| composition | unit cell, experimental |
|---|---|
| Y0.915Ni4.119B (P6/mmm, 298 K) | c = 6.927 Å |
| HoFe10Mo2 (I4/mmm, ThMn12 type) | a = 8.523 Å, c = 4.788 Å |
| Rh2VSn (tetragonally distorted Heusler) | a = 4.062 Å, c = 7.291 Å |
| Cs (Im-3m, bcc) | a = 6.06 Å |
| Bi2Sr2Ca3Cu4O12 (film, Bi-2234) | c = 43.3 Å |
| MnAl2O4 (Fd-3m, spinel) | a = 8.26 Å |
| NiRh2O4 (tetragonally distorted spinel) | a = 8.36 Å, c = 8.67 Å |
| LuPO4 (I41/amd, zircon) | a = 6.792 Å, c = 5.954 Å |
| Fe2VO4 (Fd-3m, spinel) | a = 8.417 Å |
| (NH4)2FeF5 (α, 298 K) | a = 7.622 Å, c = 10.417 Å |
| Mg2TiO4 (Fd-3m, polycrystal, spinel, quenched from 900 C) | a = 8.441 Å |
| Co2Ta (Fd-3m, C15, 298 K) | a = 6.761 Å |
| SrF2 (Fm-3m, C1 (fluorite or antifluorite type)) | a = 5.782 Å |
| CsCuCl3 (P63/mmc, α, 430 K) | a = 7.212 Å, c = 6.141 Å |
| CeO2 (Fm-3m, powder, fluorite) | a = 5.4 Å |
| Ca9Al(PO4)7 (trigonal) | c = 37.2 Å |
| Ca(NO3)2(H2O)4 (α) | a = 6.279 Å, b = 9.155 Å, c = 14.9 Å |
| Ag2BaSnSe4 (orthorhombic) | b = 7.469 Å |
| BaAl1.5HoSi2.5O1.5N5.5 (hexagonal) | a = 6.115 Å, c = 10.002 Å |
| Mg8Si12O30(OH)4(H2O)12 (sepiolite, natural mineral, ideal formula) | a = 13.5 Å, b = 26.97 Å, c = 5.255 Å |
| PrCrB4 (298 K) | a = 6.058 Å, b = 11.72 Å |
| PoO2 (Fm-3m, cubic) | a = 5.626 Å |
| AsSbS3 (getchellite, synthetic, partially disordered As/Sb) | a = 11.857 Å, b = 9.015 Å, c = 10.194 Å |
| Fe2Ti (P63/mmc, C14 (MgZn2 type)) | a = 4.78 Å, c = 7.81 Å |
| Al4(PO4)3(OH)3 (trolleite, monoclinic) | b = 7.161 Å |
| WOCl4 (tetragonal) | a = 8.48 Å, c = 3.99 Å |
| TlBa2CaCu2O7 | a = 3.857 Å, c = 12.754 Å |
| Yb5Ga2Sb6 (orthorhombic) | c = 4.403 Å |
| LaFe0.7Ni0.3O3 (powder, orthorhombic perovskite) | a = 5.511 Å, b = 7.808 Å, c = 5.537 Å |
| Cs2MnF5(H2O) (298 K) | c = 8.508 Å |
| CaSb2O6 (P-31m) | a = 5.22 Å, c = 5.01 Å |
| Mg0.9686Co0.0314O (Fm-3m, powder, rock salt (MgO type), high-surface-area powder, outgassed at 1000 C, sealed in vacuo) | a = 4.212 Å |